{"formula": "Si (for Al)", "source": "experimental", "diffusion prefactor D0 [cm²/s]": 1.77}